[measured] FeNi3 (cP4): unit cell = a = 3.55 Å
[measured] PuVO3 (orthorhombic): unit cell = a = 5.48 Å, b = 5.61 Å, c = 7.78 Å
[measured] Ta (cubic): unit cell = a = 3.303 Å
[measured] Al4.95Si1.05O9.53 (mullite): unit cell = a = 7.611 Å, b = 7.68 Å, c = 2.887 Å
[measured] UN: unit cell = a = 4.888 Å
[measured] Ti0.1W0.9 (Im-3m, bcc): unit cell = a = 3.164 Å
[measured] AgInSe2 (Fm-3m, disordered NaCl, metastable high-pressure phase, measured at 1 bar, 300 K): unit cell = a = 5.69 Å
[measured] TaSe2 (2s): unit cell = a = 3.437 Å, c = 12.72 Å
[measured] WO3 (monoclinic): unit cell = b = 7.517 Å, c = 7.285 Å
[measured] Ca2Al2SiO7 (gehlenite): unit cell = a = 7.69 Å, c = 5.067 Å
[measured] NiMn2O4 (Fd-3m, cubic spinel, 298 K): unit cell = a = 8.39 Å
[measured] Al4Si4O10(OH)8 (nacrite): unit cell = a = 5.15 Å
[measured] SrTiO3 (cubic): unit cell = a = 3.9 Å
[measured] GdAs: unit cell = a = 5.854 Å
[measured] GaN (P63mc, wurtzite, 300 K): unit cell = a = 3.175 Å, c = 5.158 Å
[measured] SiC (R3m, 21R): unit cell = a = 3.08 Å, c = 52.89 Å
[measured] Ni2In (ε, NiAs (B8) type, 33.3 at.% In): unit cell = a = 4.179 Å, c = 5.131 Å
[measured] MgSiO3 (powder, tetragonal garnet): unit cell = a = 11.47 Å, c = 11.398 Å
[measured] Mo2N (γ, fcc): unit cell = a = 4.163 Å
[measured] SrZrO3 (Pm-3m, cubic perovskite, 1500 K): unit cell = a = 4.16 Å
[measured] Tl2Ba2CuO6 (I4/mmm, pseudo-tetragonal cell): unit cell = a = 3.9 Å
[measured] FeOCl (FeOCl type): unit cell = a = 3.78 Å, b = 7.917 Å, c = 3.302 Å
[measured] K (Im-3m, bcc, 77 K): unit cell = a = 5.247 Å
[measured] Ag5.6Hg1.2GeSe6 (γ-phase, orthorhombic): unit cell = a = 7.696 Å, b = 7.696 Å, c = 10.884 Å
[measured] Zn2TiO4 (Fd-3m, β, cubic spinel): unit cell = a = 8.467 Å
[measured] Co4(NO3)2(OH)6 (C6): unit cell = a = 3.18 Å, c = 6.97 Å
[measured] NaCa2Mg4AlSi6Al2O22(OH)2 (pargasite): unit cell = a = 9.906 Å, b = 17.986 Å, c = 5.265 Å
[measured] K10Zn4Ge4S17 (cubic): unit cell = a = 9.817 Å
[measured] Zr2Si (tetragonal): unit cell = a = 6.609 Å
[measured] B4C (rhombohedral): unit cell = a = 5.6 Å, c = 12.1 Å
[measured] Na2CsC60 (fcc, sample 2 of 2, nominal composition): unit cell = a = 14.176 Å
[measured] Li0.22TiS2 (powder, single-layer trigonal): unit cell = c = 6.011 Å